Measured properties

| composition | Frenkel pair formation energy [eV], measured |
|---|---|
| CaF2 (Fm-3m, fluorite, anion Frenkel, for F) | 2.8 |
| AgCl (formation enthalpy, cation Frenkel pair, for Ag) | 1.49 |
| AgBr (for Ag, 473 to 573 K) | 1.13 |
| CaF2 (Fm-3m, fluorite, anion Frenkel pair, for F) | 2.8 |